Reported measurements

Experiment gives YAl3(BO3)4 (approximate value, from 1.5-25 K data, calorimetric) a Debye temperature of 820 K.

Experiment gives InP (F-43m, sphalerite, from heat capacity at the stated temperature, calorimetric, 273.2 K) a Debye temperature of 420 K.

Experiment gives CrSb2 (Pnnm, marcasite/loellingite type, maximum of the temperature-dependent Debye temperature, calorimetric, 90 K) a Debye temperature of 290 K.

Experiments find that Mo (elastic) has a Debye temperature of 458 K.

Experiment gives Na0.88Ca0.12Al1.12Si2.88O8 (albite, elastic) a Debye temperature of 521 K.

Experiments find that ZnSiP2 (I-42d, chalcopyrite, 0 K value, calorimetric) has a Debye temperature of 445 K.

Experiment gives NaCl (from low-temperature T^3 dependence, calorimetric) a Debye temperature of 321 K.

Experiments find that Ca (fitted to heat capacity curve, calorimetric) has a Debye temperature of 226 K.

Experiment gives MgSiO3 (perovskite, from room-temperature mean sound velocity, elastic) a Debye temperature of 1090 K.

Experiments find that KBr (best fit of Debye curve to heat capacity over the range, calorimetric, 79 to 417 K) has a Debye temperature of 177 K.

Experiments find that LiNbO3 (R3c, niobium-rich crystal, from measured elastic constants, elastic) has a Debye temperature of 571 K.

Experiment gives LiBr (Fm-3m, NaCl structure, from room-temperature elastic constants, elastic, 298 K) a Debye temperature of 249 K.

Experiments find that Mo (from low-temperature heat capacity, calorimetric) has a Debye temperature of 450 K.

Experiment gives H2O2 (solid, Debye fit to heat capacity up to 50 K, calorimetric) a Debye temperature of 234 K.

Experiment gives NH4Al(SeO4)2(H2O)12 (counted per ion, not per atom, elastic) a Debye temperature of 131 K.

Experiment gives Pd (extrapolated to 0 K, about 99.99% pure, calorimetric) a Debye temperature of 274 K.

Experiments find that Cl2 (solid, from data near half the Debye temperature, calorimetric) has a Debye temperature of 115 K.

Experiment gives GeTe (trigonal, distorted NaCl, 3-D Debye fit to heat capacity, 50 K to room temperature, calorimetric) a Debye temperature of 205 K.

Experiment gives EuF3 (from temperature dependence of Mössbauer spectra) a Debye temperature of 283 K.

Experiment gives Pu (low-temperature value) a Debye temperature of 150 K.

Experiments find that I (from specific heat between half and 1.5 times theta, calorimetric) has a Debye temperature of 105 K.

Experiments find that Cu (polycrystal, from room-temperature elastic constants, elastic, 298 K) has a Debye temperature of 329 K.

Experiments find that Hg (solid, from heat capacity near half the Debye temperature, calorimetric) has a Debye temperature of 100 K.

Experiments find that Na (from Bloch-Grüneisen function, resistivity) has a Debye temperature of 180 K.